Measured properties

[measured] WC: melting point = 2865 °C
[measured] AgSbTe2 (cubic): melting point = 555 °C
[measured] V3Si (cubic): melting point = 1935 °C
[measured] Be (approximate): melting point = 1285 °C
[measured] Na2ZrCl6 (above 1 atm decomposition temperature): melting point = 646 °C
[measured] ZrN: melting point = 2990 °C
[measured] NaAlSiO4 (nepheline, after transforming to triclinic form at 1254 C): melting point = 1526 °C
[measured] AlI3: melting point = 188.28 °C
[measured] Mg(ClO4)2: melting point = 246 °C
[measured] LiBiCl4: melting point = 210 °C
[measured] ThV2O7 (incongruent, melts with decomposition): melting point = 1070 °C
[measured] XeO2F2 (solid, explodes): melting point = 30.8 °C